As measured, Sr2FeReO6 (I4/mmm, double perovskite) is found to have a unit cell of a = 5.561 Å, c = 7.9 Å.

As measured, Na5Al5Si19O48(H2O)12 (dachiardite) is found to have a unit cell of a = 18.7 Å, b = 7.5 Å, c = 10.3 Å.

CsCN (Pm-3m, CsCl type (B2)) was studied experimentally, and its unit cell equals a = 4.26 Å.

Na6MnTiSi6O18 (kazakovite) was studied experimentally, and its unit cell equals a = 10.19 Å, c = 13.07 Å.